Values from experiment

As (mean over 0-100 C, 273 to 373 K) was studied experimentally, and its heat capacity equals 24.8 J/(mol K).
As measured, K2HPO4 (298 K) is found to have a heat capacity of 141.29 J/(mol K).